By experiment, one obtains for Bi0.47Na0.47Ba0.06TiO3 (ceramic, 001-textured 91%, BaTiO3 template) a ferroelectric Curie temperature of 280 °C.
Measurements on Bi0.36Pb0.64Sc0.36Ti0.64O3 (ceramic, perovskite, near morphotropic phase boundary) yield a ferroelectric Curie temperature of 450 °C.